Laboratory data

[experimental] Lu2SiO5 (at 420 nm, Ce-activated scintillator): refractive index = 1.8
[experimental] ZnS (at 4000 nm): refractive index = 2.2
[experimental] Be3Al2(SiO3)6 (at 589.3 nm, beryl, synthetic, along c): refractive index = 1.6
[experimental] KNbO3 (long-wavelength electronic limit n_inf, extrapolated, greatest principal value): refractive index = 2.2
[experimental] ZnS (film, at 900 nm, rf-sputtered): refractive index = 2.5
[experimental] KH2PO4 (at 630 nm, tetragonal): refractive index = 1.5
[experimental] NaCl (at 1014 nm): refractive index = 1.5
[experimental] Be2BO3(OH) (at 589 nm, hambergite, least principal value): refractive index = 1.6